Measured properties

According to lab measurements, YbCl3(H2O)6 (at low temperature, for Yb) has a hyperfine field of 2900 kOe. According to lab measurements, Ca2FeAlO5 (tetrahedral site, for Fe, 5 K) has a hyperfine field of 454 kOe. In the laboratory, Rh2FeSn (Heusler, for Fe, 77 K) shows a hyperfine field of 288.5 kOe. In the laboratory, Fe3O4 (magnetite, octahedral B site, natural near-stoichiometric magnetite in ore, for Fe) shows a hyperfine field of 454 kOe. In the laboratory, V2O3 (for V, 105 K) shows a hyperfine field of 175 kOe. According to lab measurements, Fe2O3 (R-3c, corundum, for Fe, 82 K) has a hyperfine field of 540 kOe. According to lab measurements, Fe3C (Pnma, cementite (θ), synthesized; site with larger field, for Fe, 298 K) has a hyperfine field of 208 kOe. In the laboratory, CrFeO3 (R-3c, corundum, for Fe, 77 K) shows a hyperfine field of 512 kOe. According to lab measurements, Fe74Pt6B20 (amorphous, most probable field, low temperature (80 K or below), for Fe) has a hyperfine field of 290 kOe. According to lab measurements, Fe (dilute Hg impurity from implanted Tl, main site, 65-80% of atoms, for Hg) has a hyperfine field of 670 kOe. According to lab measurements, Zr0.8U0.2Fe2 (for Fe, 85 K) has a hyperfine field of 185 kOe. According to lab measurements, Fe2O3 (hematite, natural hematite in thermally altered shale, for Fe, 298 K) has a hyperfine field of 514 kOe.